Laboratory data

## SiC (at 589 nm, α, greatest principal value)
Measured results
refractive index: 2.691

## Ca4(PO4)2O (at 589 nm, hilgenstockite, least principal value)
Measured results
refractive index: 1.643

## Pb5Fe2(VO4)2O4 (P21/m, at 589 nm, heyite, greatest principal value)
Measured results
refractive index: 2.266

## Cu2Pb5(SO4)3(CO3)(OH)6 (at 589 nm, caledonite, middle principal value)
Measured results
refractive index: 1.866

## Ca(PO3)2 (at 589 nm)
Measured results
refractive index: 1.588

## S (at 589 nm, alpha, orthorhombic, least principal value)
Measured results
refractive index: 1.958

## GaN (P63mc, at 827 nm, wurtzite)
Measured results
refractive index: 2.35

## BaTiO3 (at 546 nm, along c)
Measured results
refractive index: 2.365

## KF (at 1400 nm)
Measured results
refractive index: 1.35

## Hg2OCl (at 671 nm, terlinguaite, lithium line, middle principal value)
Measured results
refractive index: 2.64

## Na3Ce2(CO3)4F (at 589 nm, along c)
Measured results
refractive index: 1.542

## MnFe2(PO4)2(OH)2(H2O) (at 589 nm, kryzhanovskite, middle principal value)
Measured results
refractive index: 1.8

## CsI (at 11000 nm, 297 K)
Measured results
refractive index: 1.7384

## FeAsO4(H2O)2 (Pbca, at 589 nm, scorodite, greatest principal value)
Measured results
refractive index: 1.814

## Ge (Fd-3m, at 1870 nm, diamond, near band-gap wavelength)
Measured results
refractive index: 4

## Sr2SiO4 (at 589 nm, least principal value)
Measured results
refractive index: 1.7275

## PbO (P4/nmm, at 589 nm, litharge, single value)
Measured results
refractive index: 2.66

## SiO2 (at 589 nm, nonasil, mean index, guest-free microporous framework)
Measured results
refractive index: 1.407

## Al2(OH)4SO4(H2O)3 (at 589 nm, middle principal value)
Measured results
refractive index: 1.525

## InAs (approximate)
Measured results
refractive index: 3.5

## Na0.784Ca0.216Al1.216Si2.784O8 (at 589 nm, plagioclase (oligoclase), low temperature modification, greatest principal value)
Measured results
refractive index: 1.5467

## Cu3(WO4)2(OH)2 (at 589 nm, cuprotungstite, in the basal plane)
Measured results
refractive index: 2.18

## AgGaS2 (I-42d, at 1000 nm, along c)
Measured results
refractive index: 2.4053

## AlO(OH) (at 589 nm, boehmite, greatest principal value)
Measured results
refractive index: 1.661

## NaBr (at 300 nm, cubic)
Measured results
refractive index: 1.748

## Mn3Al2(SiO4)3 (at 589 nm, spessartite garnet, natural gem mineral)
Measured results
refractive index: 1.8

## Ca2Mn2(OH)4B4O7(OH)2 (at 589 nm, roweite, least principal value)
Measured results
refractive index: 1.648

## AlAs (zincblende, 298 K)
Measured results
refractive index: 3.2

## Ge (at 4000 nm, 298 K)
Measured results
refractive index: 4.025

## K2S2O6 (at 694.3 nm, trigonal, in the basal plane)
Measured results
refractive index: 1.4518

## PbFe3(AsO4)(SO4)(OH)6 (R-3m, at 589 nm, beudantite, in the basal plane)
Measured results
refractive index: 1.96

## CaMg(CO3)2 (at 589 nm, dolomite, natural crystal, along c, 290 K)
Measured results
refractive index: 1.5026